Values from experiment

Ag (polycrystal, for As, 915 to 1213 K) | lab-measured | activation energy of diffusion 149.6 kJ/mol
Cu (Fm-3m, fcc, self-diffusion, for Cu, 973 to 1263 K) | lab-measured | activation energy of diffusion 196 kJ/mol
Ni (for Ni, 1173 to 1473 K) | lab-measured | activation energy of diffusion 289.7 kJ/mol
Nb (polycrystal, for U, 1773 to 2273 K) | lab-measured | activation energy of diffusion 321.5 kJ/mol
AuCu3 (polycrystal, for Co, 923 to 1173 K) | lab-measured | activation energy of diffusion 192.6 kJ/mol
Pu (δ, for Pu) | lab-measured | activation energy of diffusion 99.4 kJ/mol
Fe (polycrystal, α, paramagnetic, for Fe, 1067 to 1169 K) | lab-measured | activation energy of diffusion 281.6 kJ/mol
NaAlSiO4 (nepheline, for He) | lab-measured | activation energy of diffusion 88 kJ/mol
Ag (for Ag) | lab-measured | activation energy of diffusion 184.6 kJ/mol
Fe (Fm-3m, fcc, above 1183 K, for Fe) | lab-measured | activation energy of diffusion 291 kJ/mol
Ti0.951Co0.049 (for Ti) | lab-measured | activation energy of diffusion 160.4 kJ/mol
Pu (β (monoclinic), for Pu) | lab-measured | activation energy of diffusion 108 kJ/mol
Pd (fcc, for H) | lab-measured | activation energy of diffusion 24 kJ/mol
Ti (β, low-temperature term of two-exponential fit, for Cr, 1220 to 1900 K) | lab-measured | activation energy of diffusion 154 kJ/mol
Ti (β, high-temperature term of two-exponential fit, for Ta, 1300 to 1900 K) | lab-measured | activation energy of diffusion 335 kJ/mol
Mo (Im-3m, bcc, for Mo) | lab-measured | activation energy of diffusion 460 kJ/mol
Ge (for Ge) | lab-measured | activation energy of diffusion 286.8 kJ/mol
BeO (for Be, 1823 to 1998 K) | lab-measured | activation energy of diffusion 380 kJ/mol
Fe (for H, 1173 to 1673 K) | lab-measured | activation energy of diffusion 41.7 kJ/mol
Zr (Im-3m, polycrystal, β, for C, 1173 to 1523 K) | lab-measured | activation energy of diffusion 111.8 kJ/mol
Fe (Im-3m, ferrite (bcc), for V) | lab-measured | activation energy of diffusion 267.1 kJ/mol
UO2 (for Pa, 1473 to 1773 K) | lab-measured | activation energy of diffusion 450.5 kJ/mol
Pd (polycrystal, for Pd, 1373 to 1523 K) | lab-measured | activation energy of diffusion 249.5 kJ/mol
Fe (α, approximate value, for N) | lab-measured | activation energy of diffusion 75 kJ/mol
W (for W) | lab-measured | activation energy of diffusion 640 kJ/mol
Co (for Ni, 1045 to 1321 K) | lab-measured | activation energy of diffusion 269.5 kJ/mol
Fe0.9968Mo0.0032 (polycrystal, paramagnetic, for Fe, 953 to 1173 K) | lab-measured | activation energy of diffusion 263.3 kJ/mol
Fe (α, chemical diffusion, 0-4.21 at.% Si, 1.4% V added, for Si, 1173 to 1673 K) | lab-measured | activation energy of diffusion 219 kJ/mol
Si (for Tl) | lab-measured | activation energy of diffusion 377 kJ/mol
Ag0.0566TaS2 (apparent (chemical) diffusion, intercalated Ag, for Ag, 321 to 365 K) | lab-measured | activation energy of diffusion 50.7 kJ/mol
Pb (for Tl, 479 to 596 K) | lab-measured | activation energy of diffusion 102 kJ/mol
Mo0.1Ti0.9 (β, chemical interdiffusion, for Mo, 1483 to 1873 K) | lab-measured | activation energy of diffusion 209.3 kJ/mol